Task: give the experimental result for Mg0.528Ag0.472 (for Ag, 773 to 973 K).
Answer: activation energy of diffusion 36.7 kcal/mol

Q: What activation energy of diffusion has been measured for SiO2 (amorphous, vitreous silica, Infrasil fused quartz, for Na, 443 to 523 K)?
A: 28.3 kcal/mol.